Ba0.6Ca0.4Fe0.5Nb0.5O3 (ceramic, at 6.6 GHz) | lab-measured | static permittivity 54.5
CsF (Fm-3m, NaCl structure, 500 Hz to 20 MHz, 300 K) | lab-measured | static permittivity 8.08
Tm2O3 (at 0.5 to 1.5 MHz, 293 K) | lab-measured | static permittivity 12.6
Ba2Ti9O20 (ceramic, hot-pressed, microwave frequency, approximate) | lab-measured | static permittivity 40.6
CaCO3 (R-3c, calcite, along c, 298 K) | lab-measured | static permittivity 7.56
Sr(Y0.5Nb0.5)O3 (Pnma, ceramic, orthorhombic Pnma, microwave frequency) | lab-measured | static permittivity 32
AlN (typical substrate material) | lab-measured | static permittivity 8.7
InP (semi-insulating, microwave) | lab-measured | static permittivity 12.6
Ba(Tb0.5Ta0.5)O3 (ceramic, microwave frequency) | lab-measured | static permittivity 36
CaLa4Ti4O15 (ceramic, microwave frequency) | lab-measured | static permittivity 41.1
Pb0.85Ca0.07Sr0.08Ti0.92Fe0.08O3 (ceramic, poled at 6 kV/mm, along poling axis, constant stress) | lab-measured | static permittivity 185
KH2PO4 (small AC field, along a, 298 K) | lab-measured | static permittivity 42
AlN (zero frequency) | lab-measured | static permittivity 9.1
LiTaO3 (near-stoichiometric Li/Ta=0.992, at 1 kHz, along c) | lab-measured | static permittivity 50
Ba0.6Sr0.4TiO3 (film, at 35 GHz, polycrystalline 500 nm film on alumina-based ceramic, 300 K) | lab-measured | static permittivity 720
NH4H2AsO4 (clamped (constant strain), in the basal plane) | lab-measured | static permittivity 74
Ba0.5Sr1.5FeVO6 (298 K) | lab-measured | static permittivity 250.7
CaCO3 (calcite, in the basal plane) | lab-measured | static permittivity 8.5
HfO2 (film, sputtered) | lab-measured | static permittivity 24.1
LiNbO3 (constant stress, along a) | lab-measured | static permittivity 85.2
Al2O3 (R-3c, corundum, along c, 970 K) | lab-measured | static permittivity 13.18
TeO2 (paratellurite, unclamped (constant stress), along c) | lab-measured | static permittivity 24.7
SiO2 (amorphous, silica glass, 298 K) | lab-measured | static permittivity 3.8
ZnTe (298 K) | lab-measured | static permittivity 9.86
Pb(Mg0.3333Nb0.6667)0.70Ti0.30O3 (along [001] poling axis, constant stress, multidomain, along [001], 298 K) | lab-measured | static permittivity 7800
GaAs (approximate value) | lab-measured | static permittivity 13
ZnTe (F-43m, zincblende, low frequency) | lab-measured | static permittivity 9.86
CdSe (in the basal plane, 300 K) | lab-measured | static permittivity 9.3
SiO2 (quartz, microwave or radio frequency, along c) | lab-measured | static permittivity 4.65
TeO2 (P41212, paratellurite, along c) | lab-measured | static permittivity 24.7
Pb5Ge2SiO11 (grown by glass remelting, along c, 298 K) | lab-measured | static permittivity 340
SiO2 (amorphous, film, deposited or sputtered film) | lab-measured | static permittivity 4